Reported measurements

FeS2 (at 700 nm, pyrite) | measured | reflectance 57 %
Pb13CuSb7S24 (Pmn21, at 580 nm, R1 of bireflectance pair, polished section) | measured | reflectance 39.5 %